Measurements on Mg (film, from p-polarized light transmission minimum, not energy loss) yield a bulk plasmon energy of 10 eV. By experiment, one obtains for Mg (film, hcp, bulk plasmon loss of Mg 2p line) a bulk plasmon energy of 10 eV. Measurements on C (graphite, pi plasmon peak, approximate) yield a bulk plasmon energy of 7 eV. Measurements on PbTe yield a bulk plasmon energy of 15 eV. By experiment, one obtains for C (Fd-3m, diamond, approximate, broad feature) a bulk plasmon energy of 34 eV. By experiment, one obtains for InN (loss from In 3d5/2 line) a bulk plasmon energy of 16 eV. Measurements on Sc yield a bulk plasmon energy of 14 eV. Measurements on Ge (crystalline) yield a bulk plasmon energy of 16 eV.